Experimental results

C (Fd-3m, diamond, synthetic) | experimental | density 3.5 g/cm³
La4Ge3S12 (R3c, Ge3La4S12 type, directly measured density) | experimental | density 4.3 g/cm³
CaF2 (Fm-3m, fluorite, specific gravity relative to water) | experimental | density 3.2 g/cm³
Pr2O3 (hexagonal, printed as relative density) | experimental | density 7.1 g/cm³
CsHg (KHg type, triclinic) | experimental | density 5.9 g/cm³
HgAl2Te4 (structure assignment uncertain) | experimental | density 5.8 g/cm³
La2Si2O7 (P21/c, powder, type G (pseudo-orthorhombic, P21/n), 293 K) | experimental | density 4.6 g/cm³
SrLiAl3N4 (P-1, Eu2+-activated phosphor) | experimental | density 3.7 g/cm³
HfC (fcc, theoretical density from lattice) | experimental | density 13 g/cm³
ZnGa2S4 (thiogallate) | experimental | density 3.8 g/cm³
TiN (listed as bulk density) | experimental | density 5.3 g/cm³
CaZn2(PO4)2(H2O)2 (Pmma, scholzite) | experimental | density 3.1 g/cm³